Measured properties

Al(OH)3 (bayerite) by measurement -> unit cell a = 5.01 Å, b = 8.68 Å
Th3N4 (R-3m, powder, Al4C3 type, 298 K) by measurement -> unit cell a = 3.871 Å, c = 27.385 Å
Pd2Hf0.5Y0.5Al (polycrystal, Heusler) by measurement -> unit cell a = 6.404 Å
CdTiO3 (E2_2 type (ilmenite)) by measurement -> unit cell a = 5.26 Å, c = 14.94 Å